Values from experiment

USb (Fm-3m, NaCl type) by measurement -> density 10 g/cm³
Cd (P63/mmc, hcp) by measurement -> density 8.6 g/cm³
NaCaB5O9(H2O)5 (probertite, monoclinic) by measurement -> density 2.1 g/cm³
Ni3(OH)4CO3(H2O)4 (zaratite) by measurement -> density 2.7 g/cm³
U3O8 (orthorhombic) by measurement -> density 8.4 g/cm³
USi2 (I41/amd, α, ThSi2 type) by measurement -> density 9 g/cm³
YbPbBi2S5 (orthorhombic, calculated from lattice parameters) by measurement -> density 6.8 g/cm³
CaTiO3 (perovskite, artificial crystals, specific gravity) by measurement -> density 4.1 g/cm³
FeS2 (marcasite) by measurement -> density 4.9 g/cm³
Ca(PO3)2 (monoclinic, crystalline polyphosphate fibre) by measurement -> density 2.9 g/cm³
S (orthorhombic, 293 K) by measurement -> density 2.1 g/cm³
Be2B by measurement -> density 1.9 g/cm³
Sm2S3 by measurement -> density 5.7 g/cm³
MgO (theoretical density) by measurement -> density 3.6 g/cm³
DyOF by measurement -> density 8.2 g/cm³
FeSO4(H2O)7 (melanterite) by measurement -> density 1.9 g/cm³
InAs (F-43m, zincblende, 298 K) by measurement -> density 5.7 g/cm³
Mg3Sb2 (298 K) by measurement -> density 4.1 g/cm³
Sr6Al2Sb6 (orthorhombic, directly measured density) by measurement -> density 4.7 g/cm³
Sm4Si3O12 by measurement -> density 5.8 g/cm³
Th2N3 (hexagonal) by measurement -> density 10 g/cm³
PdAl3 by measurement -> density 4.6 g/cm³
K2NClO3 (Pnma, X-ray density) by measurement -> density 2.6 g/cm³
CuFe2O4 (spinel, 293 K) by measurement -> density 5.4 g/cm³